Experimental results

Measurements on Co2Ge3Te3 (cubic) yield a unit cell of a = 8.71 Å.
Measurements on Y2Si2O7 (δ, Pnam setting) yield a unit cell of a = 13.655 Å, b = 5.016 Å, c = 8.139 Å.
By experiment, one obtains for Mn3P (Fe3P type) a unit cell of a = 9.18 Å, c = 4.61 Å.
Measurements on Yb3Ni7B2 (P6/mmm, 298 K) yield a unit cell of a = 4.992 Å, c = 6.975 Å.
Measurements on Fe0.1V0.9H0.35 (body-centred orthorhombic (uncertain)) yield a unit cell of a = 2.97 Å, b = 3.08 Å, c = 3.31 Å.
By experiment, one obtains for CaMoO4 (I41/a, powellite, natural mineral) a unit cell of a = 5.22 Å, c = 11.42 Å.
Measurements on Na2CsC60 (sc, 20 K) yield a unit cell of a = 14.046 Å.
By experiment, one obtains for Mg(NH3)6(ClO4)2 (J1_1 type) a unit cell of a = 11.55 Å.
By experiment, one obtains for Mn2O3(OH) (groutellite, orthorhombic) a unit cell of a = 4.61 Å, b = 9.54 Å, c = 2.88 Å.
Measurements on AuZr3 (Pm-3n, A15) yield a unit cell of a = 5.482 Å.
Measurements on PbSr2YCu3O6F4 (P4/mmm, powder) yield a unit cell of a = 3.86 Å, c = 17.062 Å.
By experiment, one obtains for Ca2Bi (I4/mmm) a unit cell of a = 4.72 Å, c = 16.54 Å.
By experiment, one obtains for Ni48Mn39In13 (Pm-3m, polycrystal, B2, as-spun ribbon, 298 K) a unit cell of a = 3 Å.
Measurements on Hg2Th (P63/mmc, CaIn2 type) yield a unit cell of a = 4.822 Å, c = 7.438 Å.
Measurements on Bi2Sr2CaCu2O8 (orthorhombic Bi-2212) yield a unit cell of a = 5.413 Å.
By experiment, one obtains for Tl2Ba2Ca2Cu3O10 (polycrystal, Tl-2223, in multiphase sample, Tl-rich start, annealed 875 C and 800 C in air) a unit cell of a = 3.852 Å, c = 35.84 Å.